By experiment, one obtains for InAs (edge taken at absorption coefficient 10 cm-1, optical absorption edge, 300 K) an optical gap of 0.35 eV. By experiment, one obtains for GaSb (minimum photon energy for interband absorption, 298 K) an optical gap of 0.7 eV. By experiment, one obtains for Zn0.8Mg0.2O (P63mc, film, wurtzite, nominal composition, Mg fraction 0.1725 by EDX, Tauc plot of absorption, 300 K) an optical gap of 3.75 eV. Measurements on SiC (24R, excitonic gap) yield an optical gap of 2.8 eV. By experiment, one obtains for In2O3 (film, undoped end member of In2O3-ZnO film series) an optical gap of 3.8 eV. By experiment, one obtains for EuSe (fcc, 4f7 to 5d t2g gap) an optical gap of 1.8 eV. By experiment, one obtains for CsI an optical gap of 6.3 eV. By experiment, one obtains for InSb (approximate one-photon absorption edge, 298 K) an optical gap of 0.18 eV. Measurements on C0.53H0.47 (amorphous, film, a-C:H, dc anode PECVD, optical absorption) yield an optical gap of 1.7 eV. By experiment, one obtains for Si0.911H0.089 (film, E04 (energy where absorption is 10^4 cm-1), hydrogenated microcrystalline film, grains about 6 nm, optical transmission, 298 K) an optical gap of 1.98 eV. By experiment, one obtains for SiC (F-43m, 3C, indirect exciton gap, excludes free-exciton binding energy, optical absorption) an optical gap of 2.39 eV. By experiment, one obtains for GeTe (amorphous, film, optical absorption, 298 K) an optical gap of 0.8 eV. Measurements on CdTe (amorphous, film, direct, 570 A thick evaporated film, optical transmission) yield an optical gap of 1.58 eV. Measurements on La0.01Co0.01Na0.99Nb0.99O3 (Pbcm, powder, orthorhombic Pbcm, direct, nominal composition, UV-visible absorption) yield an optical gap of 2.74 eV. By experiment, one obtains for In2O3 (powder, direct allowed transition, commercial powder, diffuse reflectance Tauc plot) an optical gap of 3.09 eV. By experiment, one obtains for GaO(OH) (film, α, orthorhombic, direct allowed, sol-gel film on quartz annealed at 300 C, UV-VIS absorption) an optical gap of 5.27 eV. By experiment, one obtains for In2O3 (film, Sn-doped (ITO)) an optical gap of 3.76 eV. By experiment, one obtains for PbGeO3 (powder, flower-like microstructures of nanorods 100-300 nm wide, optical absorption edge) an optical gap of 3.94 eV. By experiment, one obtains for ZnO (film, reactively evaporated, undoped) an optical gap of 3.3 eV. By experiment, one obtains for ZnO (film, e-beam evaporated at room temperature, annealed at 500 or 800 °C, spectroscopic ellipsometry) an optical gap of 3.24 eV. By experiment, one obtains for TiO2 (amorphous, indirect transitions) an optical gap of 3.0 eV. Measurements on In2O3 (Ia-3, cubic bixbyite) yield an optical gap of 3.0 eV. By experiment, one obtains for YTaO4 (absorbance spectrum) an optical gap of 5.1 eV. Measurements on CdTe (film, laser-synthesised polycrystalline film, 1000 A thick, optical transmission) yield an optical gap of 1.47 eV. By experiment, one obtains for Ca0.25La0.75TiO2.25N0.75 (powder, diffuse reflectance onset) an optical gap of 2.0 eV. By experiment, one obtains for Cd0.95In0.05O (n-type, Burstein-Moss shifted) an optical gap of 3.11 eV. By experiment, one obtains for BiOBr (powder, tetragonal, indirect, nanosheets about 15 nm thick, UV-Vis diffuse reflectance, 298 K) an optical gap of 2.87 eV. By experiment, one obtains for Nb3O7Cl (optical absorption, along a) an optical gap of 3.3 eV. By experiment, one obtains for CdTe (film, cubic, direct, 220 nm thick film, Tauc plot from transmittance) an optical gap of 1.56 eV. By experiment, one obtains for CdS (film, as-deposited, chemical bath at pH 9.0) an optical gap of 2.5 eV. By experiment, one obtains for TiO2 (film, nanocrystalline film on quartz, Tauc plot, 298 K) an optical gap of 3.67 eV. Measurements on NdFe0.6Co0.4O3 (orthorhombic) yield an optical gap of 1.46 eV.